Laboratory data

compound	heat capacity (lab-measured) [cal/(mol K)]
MnO2 (298 K)	13.67
CrSb2 (298 K)	19.7
Ba (298.15 K)	6.713
Na (bcc)	6.745